Measured properties

In the laboratory, Fe0.8Ni0.2 (polycrystal, for Fe, 1073 to 1573 K) shows a diffusion prefactor D0 of 18 cm²/s.

In the laboratory, Ni0.889Cr0.111 (for Ni, 1313 to 1548 K) shows a diffusion prefactor D0 of 3.3 cm²/s.

In the laboratory, Cu (dilute, for Au, 1023 to 1273 K) shows a diffusion prefactor D0 of 0.17 cm²/s.

In the laboratory, U (polycrystal, gamma, for Au, 1058 to 1280 K) shows a diffusion prefactor D0 of 0.00486 cm²/s.

In the laboratory, Ag (for In, 865 to 1210 K) shows a diffusion prefactor D0 of 0.41 cm²/s.

According to lab measurements, W (for Ta, 1578 to 2648 K) has a diffusion prefactor D0 of 3.1 cm²/s.

In the laboratory, Ce (polycrystal, δ, for Gd, 1003 to 1048 K) shows a diffusion prefactor D0 of 0.012 cm²/s.

In the laboratory, TiO2 (P42/mnm, rutile, for O, 980 to 1220 K) shows a diffusion prefactor D0 of 2.3 cm²/s.

According to lab measurements, Be (polycrystal, for Nb, 1318 to 1513 K) has a diffusion prefactor D0 of 20000 cm²/s.

According to lab measurements, Ag (for Ag, 903 to 1208 K) has a diffusion prefactor D0 of 0.4 cm²/s.

According to lab measurements, Ti0.794Mn0.206 (β (bcc), tracer diffusion, straight-line Arrhenius fit, for Ti) has a diffusion prefactor D0 of 0.547 cm²/s.

In the laboratory, Si (interstitial oxygen, intrinsic diffusion, combined fit to several measurements, for O, 623 to 1523 K) shows a diffusion prefactor D0 of 0.13 cm²/s.

According to lab measurements, Au (self-diffusion, for Au) has a diffusion prefactor D0 of 0.11 cm²/s.

In the laboratory, Ca5(PO4)3Cl (chlorapatite, radiogenic 4He, natural meteoritic sample, for He) shows a diffusion prefactor D0 of 9.7 cm²/s.

According to lab measurements, Fe (γ, for P, 1523 to 1673 K) has a diffusion prefactor D0 of 8.7 cm²/s.

According to lab measurements, Al0.531Ni0.469 (for Co, 1323 to 1623 K) has a diffusion prefactor D0 of 2.6 cm²/s.